- Ca2MnRuO6 (Pnma): Curie temperature (experimental) 230 K